According to lab measurements, NaCl has a Schottky defect formation energy of 2.3 eV.
According to lab measurements, CsCl (β, 553 to 733 K) has a Schottky defect formation energy of 1.86 eV.
According to lab measurements, KCl (Fm-3m, NaCl structure, enthalpy) has a Schottky defect formation energy of 2.54 eV.
According to lab measurements, LiF (Fm-3m, NaCl type) has a Schottky defect formation energy of 2.5 eV.
In the laboratory, CdS (doubly ionized Cd and S vacancies, from equilibrium constant) shows a Schottky defect formation energy of 4.09 eV.
In the laboratory, LiH (513 to 903 K) shows a Schottky defect formation energy of 2.38 eV.
In the laboratory, LiF (enthalpy per Schottky pair) shows a Schottky defect formation energy of 2.5 eV.
In the laboratory, KCl (analysis with Debye-Hückel interactions) shows a Schottky defect formation energy of 2.49 eV.
In the laboratory, CsCl shows a Schottky defect formation energy of 1.87 eV.
In the laboratory, CsI (573 to 773 K) shows a Schottky defect formation energy of 2.14 eV.
In the laboratory, KCl (tabulated as vacancy formation enthalpy) shows a Schottky defect formation energy of 2.5 eV.
According to lab measurements, KBr (Fm-3m, rock salt) has a Schottky defect formation energy of 2.33 eV.
According to lab measurements, RbCl has a Schottky defect formation energy of 2.5 eV.
In the laboratory, KCl (twice Arrhenius slope, vacancy pairs neglected, quenched samples) shows a Schottky defect formation energy of 2.41 eV.
In the laboratory, NaCl shows a Schottky defect formation energy of 2.41 eV.
In the laboratory, KCl shows a Schottky defect formation energy of 2.52 eV.